Reported measurements

composition, source, unit cell
"Tl2Ba2CaCu2O8 (Tl-2212, tetragonal)", lab-measured, c = 29.26 Å
"ErFe4B (P6/mmm, CeCo4B type, 298 K)", lab-measured, a = 5.041 Å
Sr4OCl6 (hexagonal), lab-measured, "a = 9.44 Å, c = 7.18 Å"
"CsB12Be4Al4O28 (P-43m, rhodizite)", lab-measured, a = 7.317 Å